compound	zone-centre TO phonon (measured) [meV]
Ge (quoted as optical-phonon energy)	37
ZnS (F-43m, zincblende, 300 K)	34
InSb (F-43m, zincblende)	23
CdSe (P63mc, wurtzite, E1, 300 K)	21